Measured properties

According to lab measurements, SrI2(H2O)6 (trigonal) has a formation enthalpy of -2397 kJ/mol.

In the laboratory, Cd3As2 shows a formation enthalpy of -38.1 kJ/mol.

In the laboratory, BeSO4(H2O) (298.15 K) shows a formation enthalpy of -1523.8 kJ/mol.

According to lab measurements, SbF3 (298 K) has a formation enthalpy of -916 kJ/mol.

In the laboratory, BaSO4 (298 K) shows a formation enthalpy of -1464.4 kJ/mol.

In the laboratory, MnWO4 (monoclinic, 298 K) shows a formation enthalpy of -1305 kJ/mol.

According to lab measurements, NaCl (cubic, 298 K) has a formation enthalpy of -411.3 kJ/mol.

According to lab measurements, Cs2PuBr6 (298.15 K) has a formation enthalpy of -1697.4 kJ/mol.